Laboratory data

formula & method & hole mobility [cm²/(V s)] \\
\hline
GaSb (298 K) & experiment & 1500 \\